Reported measurements

According to lab measurements, Ca2Al2SiO7 (gehlenite, tetragonal, 298 K) has a density of 3 g/cm³. In the laboratory, Ca2SiO4 (α, 1773 K) shows a density of 3 g/cm³. According to lab measurements, Cr11Ge8 (Pnma, orthorhombic) has a density of 7.5 g/cm³. According to lab measurements, W (bcc) has a density of 19 g/cm³. According to lab measurements, PbF2 (298 K) has a density of 8.4 g/cm³. According to lab measurements, SiO2 (low quartz (α-quartz), 273 K) has a density of 2.6 g/cm³. In the laboratory, Na2AuGe (Immm, orthorhombic, directly measured density) shows a density of 6.3 g/cm³. In the laboratory, Ni (coarsely rounded value) shows a density of 9 g/cm³. According to lab measurements, Cu (listed as specific gravity) has a density of 9 g/cm³. According to lab measurements, Re (initial density of shock-test sample) has a density of 21 g/cm³. In the laboratory, CuAg3Pb4Sb12S24 (nakaséite) shows a density of 5.3 g/cm³. According to lab measurements, Ce (Fm-3m, fcc, 293 K) has a density of 6.8 g/cm³. In the laboratory, Na2SO4 (metathenardite, 298 K) shows a density of 2.7 g/cm³. In the laboratory, Na5Al3F14 (chiolite) shows a density of 2.9 g/cm³. In the laboratory, GeNi2Zn3 (Fd-3m, Ni2SiZn3 type, X-ray density) shows a density of 8 g/cm³. According to lab measurements, MnZn2(OH)2SiO4 (P21/c, hodgkinsonite, calculated from X-ray cell) has a density of 4.1 g/cm³. According to lab measurements, Al(SO4)F(H2O)5 (Pbca, khademite) has a density of 1.9 g/cm³. In the laboratory, Xe (Fm-3m, fcc, 4 K) shows a density of 3.8 g/cm³. In the laboratory, BeAlSiO4(OH) (P21/c, euclase, calculated from X-ray cell) shows a density of 3.1 g/cm³. In the laboratory, H3BO3 (P-1, sassolite, calculated from unit cell) shows a density of 1.5 g/cm³. In the laboratory, Na2CO3(H2O)10 (Cc, natron) shows a density of 1.5 g/cm³. According to lab measurements, Ca2SiO4 (P21/c, powder, β (larnite), 298 K) has a density of 3.3 g/cm³. According to lab measurements, Al(OH)3 (monoclinic, 293 K) has a density of 2.4 g/cm³. In the laboratory, Sb2Te3 (rhombohedral) shows a density of 6.4 g/cm³.